Measured properties

composition	unit cell (measured)
ZnSiO3 (orthorhombic pyroxene (enstatite type))	a = 18.204 Å, b = 9.087 Å, c = 5.278 Å